Reported measurements

Researchers measured YBa2Cu3O7 (90 K superconducting crystals, normal state above Tc, in the basal plane) and found that its thermal conductivity is 8 W/(m K).